NbBe₂ is metallic, so its band gap is 0 eV.

LN is known to have a band gap of around 4.0 eV.